Another example is Co2O3, with a band gap of 1.8 eV.

K3GeS3(OH)(H2O) is a wide-gap material with a band gap of 3.7 eV.